As measured, Si (for B) is found to have an activation energy of diffusion of 3.4 eV. InSb (surface vacancy-controlled, for Cu) was studied experimentally, and its activation energy of diffusion equals 1.1 eV. Tl0.996Bi0.004 (α, for Bi, 453 to 473 K) was studied experimentally, and its activation energy of diffusion equals 1 eV. Al (for Al) was studied experimentally, and its activation energy of diffusion equals 1.5 eV.